Reported measurements

Researchers measured Cs (from data between half the Debye temperature and the Debye temperature, calorimetric) and found that its Debye temperature is 46 K.